Take the band gap of silver niobate to be 2.8 eV. The valence and conduction bands of Ag2BaSnSe4 are separated by 1.42 eV.